Measured properties

According to lab measurements, GaP has a smallest direct gap of 2.8 eV.

In the laboratory, AlP (F-43m, zincblende, 300 K) shows a smallest direct gap of 3.6 eV.

According to lab measurements, GaP (4 K) has a smallest direct gap of 2.8 eV.

According to lab measurements, As2S3 (strong direct-transition edge, optical absorption, 10 K) has a smallest direct gap of 2.9 eV.

According to lab measurements, Ga2O3 (R-3c, corundum) has a smallest direct gap of 5.3 eV.

In the laboratory, CaS shows a smallest direct gap of 5.3 eV.

According to lab measurements, BaSnO3 (Pm-3m, cubic perovskite, approximate) has a smallest direct gap of 3.5 eV.

According to lab measurements, Si (approximate, E0 resonance at zone centre) has a smallest direct gap of 3.4 eV.

According to lab measurements, Si (at zone centre, approximate) has a smallest direct gap of 3.5 eV.

According to lab measurements, Si (Fd-3m, diamond, E0' critical point at zone centre, ellipsometry, 10 K) has a smallest direct gap of 3.4 eV.

According to lab measurements, Ag3AsS3 (proustite, E parallel c, along c, 300 K) has a smallest direct gap of 2.2 eV.

In the laboratory, AlP (298 K) shows a smallest direct gap of 3.6 eV.

In the laboratory, AlAs (300 K) shows a smallest direct gap of 3.0 eV.

In the laboratory, Ga0.48Al0.52As (Schottky barrier photoresponse, 300 K) shows a smallest direct gap of 2.1 eV.

In the laboratory, Ga0.73In0.27P (film, photoluminescence, 80 K) shows a smallest direct gap of 2.5 eV.

In the laboratory, CdO (approximate) shows a smallest direct gap of 2.3 eV.

In the laboratory, LiNbO3 (direct transition, 298 K) shows a smallest direct gap of 3.9 eV.

In the laboratory, Si (low temperature) shows a smallest direct gap of 3.5 eV.

In the laboratory, AgF (direct transition at zone centre) shows a smallest direct gap of 4.6 eV.

According to lab measurements, CdSiP2 (I-42d, chalcopyrite, thermoreflectance, 293 K) has a smallest direct gap of 2.6 eV.

In the laboratory, GaP shows a smallest direct gap of 2.9 eV.

According to lab measurements, GaP has a smallest direct gap of 2.8 eV.

In the laboratory, AgCl (exciton peak plus binding energy, optical absorption, 4.2 K) shows a smallest direct gap of 5.5 eV.

According to lab measurements, SnO (film, optical absorption) has a smallest direct gap of 2.7 eV.